Values from experiment

[measured] LiTaO3 (at 1064 nm, trigonal, d22, congruent): second-harmonic coefficient = 1.68 pm/V
[measured] LiNbO3 (at 1064 nm, d22, Li/Nb = 0.946 (congruent melt), relative to quartz d11): second-harmonic coefficient = 2.3 pm/V